{"formula": "Tl2Ba2Ca2Cu3O10 (Tl-2223, approximate)", "source": "lab-measured", "melting point [°C]": 925}
{"formula": "Be(NO3)2(H2O)3", "source": "lab-measured", "melting point [°C]": 60.5}
{"formula": "YB66 (congruent, approximate)", "source": "lab-measured", "melting point [°C]": 2100}
{"formula": "Na0.5K0.5Cl (melting point minimum of solid solution series)", "source": "lab-measured", "melting point [°C]": 655}
{"formula": "VNH4(SO4)2(H2O)12", "source": "lab-measured", "melting point [°C]": 45}
{"formula": "Te6Cl2O11", "source": "lab-measured", "melting point [°C]": 580}
{"formula": "Cs4V2O7", "source": "lab-measured", "melting point [°C]": 892}
{"formula": "Pt3Pb (incongruent)", "source": "lab-measured", "melting point [°C]": 915}
{"formula": "AgGaTe2", "source": "lab-measured", "melting point [°C]": 714}
{"formula": "CdS (maximum melting point, under own vapour pressure)", "source": "lab-measured", "melting point [°C]": 1475}
{"formula": "Ga2Te3", "source": "lab-measured", "melting point [°C]": 793}
{"formula": "Al2O3 (ceramic, 99.5% alumina)", "source": "lab-measured", "melting point [°C]": 2072}